Experiments find that RbTaWO6 (powder, pyrochlore-related, 298 K) has a unit cell of a = 10.35 Å.

Experiments find that Ta2Si (I4/mcm, CuAl2 type) has a unit cell of a = 6.157 Å, c = 5.04 Å.

Experiments find that C60 (fcc) has a unit cell of a = 14.18 Å.

Experiments find that YBa2Cu3O7 (orthorhombic) has a unit cell of c = 11.7 Å.

Experiments find that BaTiO3 (tetragonal, between 5 and 120 C) has a unit cell of a = 3.997 Å, c = 4.031 Å.

Experiments find that Pb(Ho0.5Nb0.5)O3 (monoclinic) has a unit cell of a = 4.16 Å.

Experiments find that TaFeTe4 (α, after heating to 450 °C, coexisting with β phase) has a unit cell of b = 3.639 Å.

Experiments find that H3Pd5 (cF*) has a unit cell of a = 4.018 Å.

Experiment gives CrSi2 a unit cell of a = 4.424 Å, c = 6.347 Å.

Experiment gives K4MnCl6 (R-3c, chlormanganokalite) a unit cell of a = 11.93 Å, c = 14.81 Å.

Experiment gives Fe3W3C (cubic) a unit cell of a = 11.06 Å.

Experiments find that Al(PO3)3 (I-43d, cubic) has a unit cell of a = 13.63 Å.